Task: give the experimental result for NdCa4O(BO3)3.
Answer: piezoelectric coefficient d26 16 pC/N